{"formula": "Na0.513WO3 (along [100], 511 K)", "source": "experimental", "thermal conductivity [W/(cm K)]": 0.26}
{"formula": "Pt (at least 99.9% pure, 10 K)", "source": "experimental", "thermal conductivity [W/(cm K)]": 12}
{"formula": "Cu (99.95% pure, 4 K)", "source": "experimental", "thermal conductivity [W/(cm K)]": 3.2}
{"formula": "TaC (293 K)", "source": "experimental", "thermal conductivity [W/(cm K)]": 0.21}